Experimental results

Experiment gives Co0.2Zn0.8Al2O4 (Fd-3m, spinel, different preparation conditions) a Curie-Weiss temperature of 6 K.

Experiments find that Ge0.995Mn0.005Te (polycrystal, 1.2e+21 carriers per cm³, rhombohedrally distorted NaCl) has a Curie-Weiss temperature of 1.7 K.